Values from experiment

SiC (P63mc, (0001) face, 6H, silicon face, for N, 2498 K) | measured | solid solubility 1.2e+20 per cm³
Ge (maximum, for Cd, 1113 K) | measured | solid solubility 2e+18 per cm³
Si (Si doped with 9e19 B per cm3, equilibrium with liquid phase, for Au, 1373 K) | measured | solid solubility 7e+16 per cm³
Si (maximum, for Cu, 1523 K) | measured | solid solubility 1e+18 per cm³
InAs (co-doping, Zn/Se = 1:1, for Zn + Se, 1173 K) | measured | solid solubility 1.9e+21 per cm³
Ge (maximum, approximate, for Ni, 1173 K) | measured | solid solubility 8e+15 per cm³
Ge (for In, 1073 K) | measured | solid solubility 1.3e+19 per cm³
Si (maximum, for O) | measured | solid solubility 2.7e+18 per cm³